formula & method & band gap [eV] \\
\hline
Si0.8C0.2 (amorphous, film, plasma-deposited from SiH4 and C2H4) & experiment & 2.0 \\
Si (0 K value in Varshni temperature formula, 0 K) & experiment & 1.17 \\
InN (P63mc, film, 3e+18 carriers per cm³, wurtzite, n-type, carrier-renormalized gap, Burstein-Moss shift removed by line-shape analysis, spectroscopic ellipsometry, 298 K) & experiment & 0.61 \\
NiO (from photoemission and inverse photoemission, cleaved (100) surface, XPS and X-ray BIS) & experiment & 4.3 \\
GaAs & experiment & 1.52 \\
Ga0.44In0.56P (film, 300 K) & experiment & 1.8 \\
ZnS (one of two polymorphs, 298 K) & experiment & 3.87 \\
Ga0.56In0.44P (film, direct, VPE layer, photoluminescence, 298 K) & experiment & 1.9 \\
WO3 & experiment & 2.6 \\
In0.52Al0.48As (film, lattice-matched to InP, absorption edge and photoluminescence) & experiment & 1.45 \\
FeSi (P213, B20, approximate value) & experiment & 0.06 \\
SiO2 (amorphous, film, thermal oxide) & experiment & 8.8 \\
Cu2O (direct, optical absorption, 77 K) & experiment & 2.17 \\
InAs0.79Sb0.21 (0 K value, 0 K) & experiment & 0.28 \\
CeOs4As12 (Im-3, polycrystal, filled skutterudite, resistivity) & experiment & 0.005 \\
Li2BaSiSe4 (tetragonal) & experiment & 2.47 \\
CdTe (film, electrodeposited layer) & experiment & 1.45 \\
CdGa2S4 (direct; nature of gap disputed, absorption, 298 K) & experiment & 3.44 \\
ZnS & experiment & 3.73 \\
V2O5 (film, approximate value, UPS and IPES) & experiment & 2.8 \\
Ba5Pb2Sn3S13 (orthorhombic, approximate) & experiment & 2.11 \\
PbS (Fm-3m, rocksalt, direct, 77 K) & experiment & 0.31 \\
GaAs0.6P0.4 (direct, approximate value) & experiment & 1.91 \\
CsZnYSe3 ((001) face, orthorhombic) & experiment & 2.29 \\